Reported measurements

| compound | activation energy of diffusion [kcal/mol], experimental |
|---|---|
| U (Im-3m, γ, for U, 1053 to 1353 K) | 26.7 |
| Cu0.52Zn0.48 (for Zn, 772 to 991 K) | 18.78 |
| Fe (Im-3m, α (bcc), for Fe) | 57 |
| U (Im-3m, polycrystal, γ, for Nb, 1064 to 1375 K) | 39.65 |
| Fe (α, for Fe, 973 to 1063 K) | 60 |
| Ag0.9948Pb0.0052 (polycrystal, for Pb, 973 to 1073 K) | 38.7 |
| Ni (deuterium, for H, 673 to 1273 K) | 9.243 |
| Cr0.1169Ni0.8831 (polycrystal, for Cr, 1223 to 1523 K) | 54.7 |